{"formula": "WS2 (film, CVD-grown bilayer)", "source": "experimental", "thermal conductivity [W/(m K)]": 53}
{"formula": "MnO2 (α, n-type, hydrothermally synthesized sample, 300 K)", "source": "experimental", "thermal conductivity [W/(m K)]": 0.65}
{"formula": "SiO2 (amorphous, 273 K)", "source": "experimental", "thermal conductivity [W/(m K)]": 1.13}
{"formula": "Pb0.98Na0.02Te(MgTe)0.01 (lattice part, 298 K)", "source": "experimental", "thermal conductivity [W/(m K)]": 2.62}
{"formula": "CdSe (P63mc, hexagonal, undoped, along c)", "source": "experimental", "thermal conductivity [W/(m K)]": 6.9}
{"formula": "Zn (293 K)", "source": "experimental", "thermal conductivity [W/(m K)]": 110.49}
{"formula": "SiC (ceramic, sintered, 298 K)", "source": "experimental", "thermal conductivity [W/(m K)]": 125.6}
{"formula": "BeO (ceramic, 99.5% pure, approximate, 298 K)", "source": "experimental", "thermal conductivity [W/(m K)]": 280}
{"formula": "SiC (P63mc, 4H, 300 K)", "source": "experimental", "thermal conductivity [W/(m K)]": 350}
{"formula": "SiC (ceramic, sintered, 298 K)", "source": "experimental", "thermal conductivity [W/(m K)]": 83.6}
{"formula": "C (graphite, highly oriented pyrolytic graphite, along c, 298 K)", "source": "experimental", "thermal conductivity [W/(m K)]": 5.7}
{"formula": "Fe (Im-3m, 500 K)", "source": "experimental", "thermal conductivity [W/(m K)]": 61.5}